Values from experiment

Measurements on Sb (standard enthalpy of atomisation) yield a cohesive energy of 262.3 kJ/mol.
By experiment, one obtains for Sr (standard atomisation enthalpy) a cohesive energy of 164 kJ/mol.
By experiment, one obtains for Cd a cohesive energy of 111.8 kJ/mol.
Measurements on K (sublimation enthalpy to gaseous atoms) yield a cohesive energy of 90 kJ/mol.
Measurements on Y (sublimation enthalpy at 298.15 K, 298 K) yield a cohesive energy of 420 kJ/mol.
By experiment, one obtains for Mn (enthalpy of formation of monatomic gas at 298 K, 298 K) a cohesive energy of 284.5 kJ/mol.
Measurements on C (sublimation enthalpy at 298 K, 298 K) yield a cohesive energy of 716.7 kJ/mol.
Measurements on Ni (0 K) yield a cohesive energy of 427.7 kJ/mol.
By experiment, one obtains for Kr (Fm-3m, fcc, extrapolated to 0 K) a cohesive energy of 11.2 kJ/mol.
By experiment, one obtains for Cs (enthalpy of atomisation at 25 C, 298 K) a cohesive energy of 78 kJ/mol.
By experiment, one obtains for Dy (enthalpy of formation of the gas at 298 K, 298 K) a cohesive energy of 290.4 kJ/mol.
Measurements on Er (P63/mmc, hcp, sublimation enthalpy at 298 K, 298 K) yield a cohesive energy of 317.1 kJ/mol.